Laboratory data

composition & method & superconducting temperature [K] \\
\hline
Bi2Sr2CaCu2O8 (Bi2212, overdoped by high-pressure oxygen anneal, oxygen content nominal) & experiment & 55 \\
HfMo2 (C-36) & experiment & 0.07 \\
NbNi2Ga (Fm-3m, Heusler) & experiment & 1.54 \\
MgB2 (ceramic, onset, approximate) & experiment & 40 \\
W (film, film produced below 10 K) & experiment & 4.1 \\
PbBa0.8Sr1.2Y0.6Ca0.4Cu3O7.01 (ceramic, Pb2212, maximum Tc, quenched into liquid nitrogen) & experiment & 60 \\
Hf0.97Rh0.03 & experiment & 1.37 \\
UPt3 & experiment & 0.51 \\
Zn (hcp) & experiment & 0.875 \\
Be22W (complex cubic) & experiment & 4.14 \\
Tl0.6Pb0.2Bi0.2Sr1.8Ba0.2Ca2Cu3O9 (P4/mmm, ceramic, Tl-1223, annealed in O2 at 860 C, diamagnetic onset, nominal composition) & experiment & 122 \\
Mo (amorphous, film, evaporated at 77 K in trace N2) & experiment & 8.5 \\
Sr0.85Nd0.15CuO2 (polycrystal, oxygen deficient) & experiment & 31 \\
SmFeAsO0.89F0.11 & experiment & 55 \\
Mo3P (tetragonal) & experiment & 5.31 \\
V3Si (zero-resistance value) & experiment & 17.1 \\